Values from experiment

composition, source, shear modulus [GPa]
"V2O3 (R-3c, α-Al2O3 type (trigonal), Hill average, 298 K)", experimental, 81.2
NaCl (halite), experimental, 15.3
Er (hcp), experimental, 29.8
"Na2Al2Si3O10(H2O)2 (natrolite, isotropic average, 298 K)", experimental, 27.4
Al, experimental, 27.2
"W (isotropic average from single-crystal elastic constants, 297 K)", experimental, 160.1
Mo (polycrystal), experimental, 116
Mg3Al2Si3O12 (pyrope), experimental, 89.6
"MgSiO3 (perovskite, 298 K)", experimental, 185
TiSi2, experimental, 115
"MgO (Fm-3m, rock salt, Hill average of single-crystal constants, 300 K)", experimental, 129.6
"SiO2 (amorphous, silica glass, 293 K)", experimental, 31